Sm4GaSbS9 is a semiconductor whose energy gap is about 2.23 eV. PrRu4Sb12 is metallic, so its energy gap is 0 eV. For CoSbS, $E_g$ = 0.69 eV. The conduction band of Sr2Sb2O7 lies approximately 4.0 eV above its valence band. The energy gap of SrPt2Sb2 is 0 eV, as it is metallic. Cs3Sb2Br9 has an energy gap of around 2.36 eV.